Measured properties

| composition | heat capacity [J/(mol K)], measured |
|---|---|
| Tl (290 to 370 K) | 28 |
| Zr (standard conditions) | 25 |
| Ir (273 to 373 K) | 26 |
| Li (from polynomial fit to data, 298.15 K) | 25 |
| SiO2 (tridymite, 298.15 K) | 45 |
| GeTe (298 K) | 52 |
| ZnCO3 (298 K) | 80 |
| Yb (Fm-3m, fcc, 298 K) | 25 |
| Ni (298.15 K) | 26 |
| SiO2 (amorphous, 298 K) | 47 |
| Au (historical 1819 measurement) | 25 |
| NaI (298 K) | 52 |
| TiBr4 (298 K) | 131 |
| Fe (Im-3m, polycrystal, bcc, high-purity vacuum-melted iron) | 24 |
| NH4F (P63mc, wurtzite (B4), 298 K) | 65 |
| Zr (293 K) | 25 |
| AgI | 61 |
| Si (mean over the range, 273 to 373 K) | 20 |
| Li (bcc, 293 K) | 23 |
| Ge (diamond cubic, 293 K) | 22 |
| Ni (at STP) | 26 |
| MgO (Fm-3m, periclase, 300 K) | 37 |
| Co (298 K) | 25 |
| Cr (298 K) | 23 |
| FeS (pyrrhotite, iron-rich pyrrhotite, 294.91 K) | 50 |
| Cu0.893Ni0.107 | 24 |
| Er (298.15 K) | 28 |
| Si3N4 (298 K) | 100 |
| SiC (β (3C)) | 27 |
| Mn2O3 (298 K) | 99 |
| NH4HSO4 | 143 |
| MgO (cubic) | 35 |